Experimental results

formula & method & unit cell \\
\hline
PrOF (R-3m, rhombohedral) & experiment & a = 3.99 Å, c = 19.88 Å \\
Fe2(PO4)(OH) (satterlyite) & experiment & a = 11.36 Å, c = 5.04 Å \\